Laboratory data

According to lab measurements, Ce0.4Y0.6Pd3 (calorimetric) has a Debye temperature of 341 K.
According to lab measurements, Ce2C3 has a Debye temperature of 199 K.
In the laboratory, NaI (Fm-3m, NaCl structure, near 0 K, calorimetric, 0 K) shows a Debye temperature of 164 K.
In the laboratory, Al (from data between one third of the Debye temperature and the Debye temperature, resistivity) shows a Debye temperature of 395 K.
In the laboratory, Cr (chosen to fit specific heat at 100-300 K, calorimetric, 100 to 300 K) shows a Debye temperature of 440 K.
According to lab measurements, In (tetragonal, approximate) has a Debye temperature of 109 K.
In the laboratory, Ag (from low-temperature heat capacity, calorimetric) shows a Debye temperature of 220 K.
In the laboratory, Tb (effective value at T near half the Debye temperature, calorimetric) shows a Debye temperature of 175 K.